Q: What saturation moment per atom has been measured for Er6Mn23 (in applied field of 50 kOe, 4.2 K)?
A: 1.24 μB.

Task: give the experimental result for Co2CrAl (Pm-3m, film, B2, epitaxial film annealed at 700 C, 4 K).
Answer: saturation moment per atom 0.325 μB